Measured properties

Ca6Al2(SO4)3(OH)12(H2O)26 (at 589 nm, ettringite, along c) | experimental | refractive index 1.462
C (diamond, infrared window material) | experimental | refractive index 2.42